Values from experiment

- N2H6MoF6 (body-centred cubic): unit cell (experimental) a = 10.55 Å
- Ni(OH)2 (P-3m1, brucite type): unit cell (experimental) c = 4.59 Å
- AgGa0.8In0.2Se2 (I-42d, chalcopyrite): unit cell (experimental) a = 6.01 Å, c = 11.03 Å
- W5Si3 (tetragonal): unit cell (experimental) a = 9.64 Å
- Ho3Co11B4 (P6/mmm, Ce3Co11B4 type, 298 K): unit cell (experimental) c = 9.85 Å
- Cr2Al (I4/mmm, C11b): unit cell (experimental) a = 3 Å, c = 8.65 Å
- Cu3Sn (Fm-3m, D0_3): unit cell (experimental) a = 6.12 Å
- Dy2O3 (X-type, cubic, 2643 K): unit cell (experimental) a = 4.25 Å